Measured properties

Xe (solid, sublimation enthalpy at 0 K) | experimental | cohesive energy 16 kJ/mol
Dy (enthalpy of atomisation) | experimental | cohesive energy 290 kJ/mol
Nb (standard sublimation enthalpy) | experimental | cohesive energy 721 kJ/mol
Cd (enthalpy of atomization at room temperature, 298 K) | experimental | cohesive energy 112 kJ/mol
Mg (enthalpy of atomisation of the solid, not 0 K energy) | experimental | cohesive energy 148 kJ/mol
Pt (Fm-3m, fcc, enthalpy of formation of monatomic gas) | experimental | cohesive energy 545 kJ/mol
Ce (sublimation enthalpy to atoms at 298 K, 298 K) | experimental | cohesive energy 423 kJ/mol
Rh (0 K) | experimental | cohesive energy 556 kJ/mol
Ga (atomisation enthalpy) | experimental | cohesive energy 286 kJ/mol
Be | experimental | cohesive energy 322 kJ/mol
Bi (enthalpy of atomization at 25 C, 298 K) | experimental | cohesive energy 207 kJ/mol
Sc (heat of sublimation at 25 C, 298 K) | experimental | cohesive energy 376 kJ/mol